Laboratory data

According to lab measurements, SiO2 (alpha quartz) has an elastic constant C44 of 57.94 GPa.
In the laboratory, Ag (Fm-3m, fcc, 100 K) shows an elastic constant C44 of 49.82 GPa.
In the laboratory, NH4H2PO4 (tetragonal (-42m)) shows an elastic constant C44 of 8.67 GPa.
In the laboratory, Rb (cubic, 298 K) shows an elastic constant C44 of 1.6 GPa.
According to lab measurements, ZrO2 (cubic, Y2O3-stabilised, 4-20 wt% Y2O3) has an elastic constant C44 of 60 GPa.
In the laboratory, KBr (873 K) shows an elastic constant C44 of 4.3 GPa.
According to lab measurements, CsI (300 K) has an elastic constant C44 of 6.24 GPa.
According to lab measurements, KCl (Fm-3m, NaCl structure) has an elastic constant C44 of 6.39 GPa.